Values from experiment

- Ba3N2 (298 K): formation enthalpy (experimental) -82 kcal/mol